YbS
Band gap: 1.0 eV

Ce4Si3S12
Band gap: 2.38 eV

PuS
Band gap: 0.24 eV

Tm2S3
Band gap: 2.43 eV